As measured, GaSe (p-type, cleaved surface, with Au) is found to have a Schottky barrier for holes of 0.52 eV. As measured, AlSb (p-type, with Ti) is found to have a Schottky barrier for holes of 0.53 eV. GaAs ((110) face, in situ cleaved, p-type, with Ga) was studied experimentally, and its Schottky barrier for holes equals 0.56 eV. GaSb (interface Fermi level relative to valence band maximum, with Au) was studied experimentally, and its Schottky barrier for holes equals 0.07 eV.